{"formula": "Ag (fcc, for Ag)", "source": "lab-measured", "activation energy of diffusion [kJ/mol]": 185}
{"formula": "Ag0.834In0.166 (for In, 773 to 1173 K)", "source": "lab-measured", "activation energy of diffusion [kJ/mol]": 153.3}